Pt (273 to 1073 K) by measurement -> linear thermal expansion coefficient 9.9 10⁻⁶/K
Bi2O3 (δ, mean, 923 to 1098 K) by measurement -> linear thermal expansion coefficient 24 10⁻⁶/K
FeCr2O4 (chromite, 273 to 1473 K) by measurement -> linear thermal expansion coefficient 8.3 10⁻⁶/K
Mo (Im-3m, bcc, 295 K) by measurement -> linear thermal expansion coefficient 5.2 10⁻⁶/K
Al2O3 (ceramic, 99.5% Al2O3, dense, 473 to 673 K) by measurement -> linear thermal expansion coefficient 7.8 10⁻⁶/K
ZrN0.86 (93 to 300 K) by measurement -> linear thermal expansion coefficient 4.19 10⁻⁶/K
Al2O3 (R-3c, corundum (ruby), Cr-doped (ruby)) by measurement -> linear thermal expansion coefficient 6.7 10⁻⁶/K
Al2O3 (ceramic, porosity below 2%, 273 to 773 K) by measurement -> linear thermal expansion coefficient 7.1 10⁻⁶/K
Ir (300 K) by measurement -> linear thermal expansion coefficient 6.45 10⁻⁶/K
ZrC (2273 K) by measurement -> linear thermal expansion coefficient 7.6 10⁻⁶/K
Zn(CN)2 (interpenetrated diamondoid, cubic) by measurement -> linear thermal expansion coefficient -16.9 10⁻⁶/K
Mg (P63/mmc, hcp, mean over range, 293 to 773 K) by measurement -> linear thermal expansion coefficient 29.9 10⁻⁶/K